By experiment, one obtains for Tm2Ni21B6 (Fm-3m, 298 K) a unit cell of a = 10.643 Å. By experiment, one obtains for InTeCl (InTeCl type) a unit cell of a = 7.42 Å, b = 14.06 Å, c = 7.07 Å. By experiment, one obtains for Mg2La8(SiO4)6O2 (P63/m, apatite) a unit cell of a = 9.59 Å, c = 7.05 Å. By experiment, one obtains for YbOI (P4/nmm, PbFCl type) a unit cell of a = 3.878 Å, c = 9.179 Å. Measurements on Cu5Yb (P6/mmm, CaCu5 type) yield a unit cell of a = 5.044 Å, c = 4.146 Å. By experiment, one obtains for Pt0.2Ta0.8 (P42/mnm, sigma) a unit cell of a = 10.02 Å, c = 5.2 Å. By experiment, one obtains for FeO (Fm-3m, rock-salt (wustite), iron-deficient, approximate) a unit cell of a = 4.3 Å. Measurements on CsSc(B2P3O11(OH)3) (orthorhombic) yield a unit cell of b = 18.333 Å. Measurements on EuMo6S8 (R-3, rhombohedral, hexagonal axes) yield a unit cell of c = 11.54 Å. Measurements on Au6Sn (P63/mmc, A3) yield a unit cell of a = 2.92 Å, c = 4.77 Å. By experiment, one obtains for Fe2B (tetragonal) a unit cell of a = 5.1 Å. Measurements on Cu5Cd8 (γ-brass) yield a unit cell of a = 9.615 Å. By experiment, one obtains for RbTa3O8 (R-3m, rhombohedral) a unit cell of a = 7.486 Å, c = 43.02 Å. Measurements on Pd5Sb2 (stibiopalladinite, hexagonal) yield a unit cell of a = 7.598 Å, c = 28.112 Å. Measurements on Mg1.2Fe1.6Ti0.2O4 (Fd-3m, polycrystal, spinel, slowly cooled from 1200 C) yield a unit cell of a = 8.384 Å. By experiment, one obtains for KNiF3 (perovskite, cubic perovskite cell) a unit cell of a = 4.013 Å. Measurements on LuRhO3 (orthorhombic) yield a unit cell of a = 5.186 Å, b = 5.67 Å, c = 7.512 Å. Measurements on TiSe2 (P-3m1, CdI2 type) yield a unit cell of c = 6.003 Å. Measurements on Ni2MnGa (tetragonal martensite, 4.2 K) yield a unit cell of a = 5.92 Å, c = 5.566 Å. By experiment, one obtains for CsMo2P3O13 (β) a unit cell of a = 6.398 Å, b = 19.497 Å, c = 9.835 Å. By experiment, one obtains for La1.8Ba0.2CuO3.9 (powder, 214 structure) a unit cell of a = 3.792 Å, c = 13.274 Å. By experiment, one obtains for ZnCe (cubic) a unit cell of a = 3.707 Å. Measurements on ZrGeTe (tetragonal) yield a unit cell of a = 3.866 Å. Measurements on Rb (α, cI2, 298 K) yield a unit cell of a = 5.703 Å. Measurements on HgSe (cF8) yield a unit cell of a = 6.08 Å. By experiment, one obtains for InPS4 (tetragonal) a unit cell of c = 9.02 Å. Measurements on Gd3Fe3Al2O12 (Ia-3d, garnet) yield a unit cell of a = 12.338 Å. By experiment, one obtains for Fe3Sn (P63/mmc, D0_19, phase stable 760-900 C) a unit cell of a = 5.46 Å, c = 4.36 Å. Measurements on Pr2Zr2O7 (Fd-3m, pyrochlore) yield a unit cell of a = 10.715 Å. Measurements on Cr2Te3 (P-31c, trigonal Cr2S3 type, first of three samples) yield a unit cell of a = 6.787 Å, c = 12.059 Å. By experiment, one obtains for Zn2P2O7 (monoclinic) a unit cell of a = 20.068 Å, b = 8.259 Å, c = 9.099 Å. Measurements on NH4BF4 (orthorhombic) yield a unit cell of a = 7.278 Å, b = 9.072 Å, c = 5.678 Å.